According to lab measurements, In2.24(NCN)3 (rhombohedral, calculated from X-ray cell) has a density of 4.099 g/cm³.
In the laboratory, As (hexagonal, specific gravity) shows a density of 5.7 g/cm³.